Task: give the experimental result for CdS (wurtzite, along c).
Answer: electronic permittivity 5.32

Task: give the experimental result for BaZrO3.
Answer: electronic permittivity 4

Q: What electronic permittivity has been measured for BaS (Fm-3m, rock-salt)?
A: 4.5.

Q: What electronic permittivity has been measured for Na0.97Ca0.03Al1.03Si2.97O8 (albite, at optical frequencies)?
A: 2.33.

Task: give the experimental result for Cu2O.
Answer: electronic permittivity 6.46

Q: What electronic permittivity has been measured for LiCl?
A: 2.75.

Task: give the experimental result for GaP0.417As0.583 (300 K).
Answer: electronic permittivity 10.033

Task: give the experimental result for ZnO.
Answer: electronic permittivity 3.72

Task: give the experimental result for CdTe (80 K).
Answer: electronic permittivity 7.2

Task: give the experimental result for Pb0.12Sn0.88Te (7.5e+20 carriers per cm³, p-type, 77 K).
Answer: electronic permittivity 39

Q: What electronic permittivity has been measured for FeO (298 K)?
A: 11.13.

Task: give the experimental result for GaN (film).
Answer: electronic permittivity 5.14